Laboratory data

Measurements on NaY(SeO3)2 yield a unit cell of a = 5.4 Å, b = 8.53 Å, c = 12.77 Å.
Measurements on ZnO (P63mc, film, wurtzite, strained sprayed film on glass, 0.075 M precursor, 298 K) yield a unit cell of c = 5.19 Å.
Measurements on RbIO3 (perovskite, pseudocubic one-formula cell) yield a unit cell of a = 4.52 Å.
Measurements on In (I4/mmm) yield a unit cell of a = 3.24 Å, c = 4.94 Å.
Measurements on CdMoTeO6 (tetragonal) yield a unit cell of a = 5.29 Å.
Measurements on Bi2Nd2Ti3O12 (I4/mmm, Aurivillius, tetragonal) yield a unit cell of a = 3.81 Å, c = 32.77 Å.
By experiment, one obtains for CdY2Se4 (Fd-3m, spinel) a unit cell of a = 11.65 Å.
By experiment, one obtains for K12Al12Si12O48 (zeolite A (LTA), pseudocubic subcell, dehydrated) a unit cell of a = 12.31 Å.
Measurements on FeS (P4/nmm, mackinawite) yield a unit cell of c = 5.05 Å.
Measurements on Nb (cI2, 298 K) yield a unit cell of a = 3.3 Å.
Measurements on Rb4GeP4Se12 (orthorhombic) yield a unit cell of a = 14.19 Å, b = 7.36 Å, c = 24.29 Å.
Measurements on ZrNi2 (Fd-3m, C15) yield a unit cell of a = 6.9 Å.
By experiment, one obtains for BPO4 (I-4, high-cristobalite type) a unit cell of a = 4.33 Å, c = 6.64 Å.
Measurements on Pr2(SO4)3(H2O)8 yield a unit cell of a = 18.43 Å, b = 6.88 Å, c = 13.67 Å.
Measurements on BiCuTeO (P4/nmm, tetragonal layered) yield a unit cell of a = 4.04 Å, c = 9.52 Å.
Measurements on NaZr2(PO4)3 (R-3c, ceramic) yield a unit cell of a = 8.81 Å, c = 22.75 Å.
Measurements on AlB2 (P6/mmm, AlB2 type) yield a unit cell of a = 3 Å, c = 3.25 Å.
By experiment, one obtains for As4S3 (dimorphite-β (LT)) a unit cell of a = 11.22 Å, b = 9.92 Å, c = 6.61 Å.
Measurements on Na2ReF6 (Na2SnF6 type) yield a unit cell of a = 5.05 Å, b = 5.05 Å, c = 11.62 Å.
Measurements on PbBi2S4 (galenobismutite) yield a unit cell of b = 14.59 Å.
By experiment, one obtains for HgTlS2 (I4/mmm) a unit cell of a = 12.2 Å, c = 6.6 Å.
Measurements on (PbSe)0.99WSe2 (film, misfit layer compound, in-plane, PbSe constituent sublattice) yield a unit cell of a = 6.18 Å.
Measurements on Ni49.2Mn20.5Fe5.3Ga25.0 (polycrystal, cubic austenite, 298 K) yield a unit cell of a = 5.81 Å.
Measurements on ZnGeP2 (chalcopyrite) yield a unit cell of a = 5.46 Å, c = 10.77 Å.